Laboratory data

| composition | magnetic order, experimental |
|---|---|
| LaCo13 (Fm-3c, NaZn13 type) | ferromagnetic |
| MnPd2 (powder) | antiferromagnetic |
| FeBe2 (Laves) | ferromagnetic |
| Eu (at low temperature) | antiferromagnetic |
| La0.79Ca0.21MnO3 (hole-deficient (reduced) specimen) | ferromagnetic |
| FeO (fcc) | antiferromagnetic |
| Fe5Ge3 (P63/mmc, B8_2) | ferromagnetic |
| MnS2 (type AF3 ordering) | antiferromagnetic |
| TbCoO3 (Pnma, GdFeO3 type, canted, mixed A-type and G-type) | antiferromagnetic |
| Fe3F8(H2O)2 (C2/m, with parasitic ferromagnetism) | antiferromagnetic |
| CsCuCl3 (helical along c, 120 degree structure in plane) | antiferromagnetic |
| ErRh4B4 (tetragonal, moments in basal plane) | ferromagnetic |
| NpAs (Fm-3m, NaCl type, AFM-I type below 140 K) | antiferromagnetic |
| HoB4 | antiferromagnetic |
| Cs4O6 | antiferromagnetic |
| Ba(Fe0.9928Ni0.0072)2As2 (Fmmm, orthorhombic Fmmm, commensurate spin-density wave, 20 K) | antiferromagnetic |
| TbFe2Si2 (I4/mmm, polycrystal, BaAl4 type, Tb sublattice) | antiferromagnetic |
| CoSO4 (Cmcm, α) | antiferromagnetic |
| Pr0.65Sr0.25Ca0.1MnO3 (Pnma, polycrystal, orthorhombic perovskite) | ferromagnetic |
| Fe2O3 (powder, γ, acicular recording particles) | ferrimagnetic |
| Nb3CrAl2C (Fd-3m, eta-carbide (filled Ti2Ni type), at low temperatures) | ferrimagnetic |
| Cr (bcc, incommensurate modulation) | antiferromagnetic |
| Ni80Fe20 | ferromagnetic |
| MnCrF5 (C2/c) | antiferromagnetic |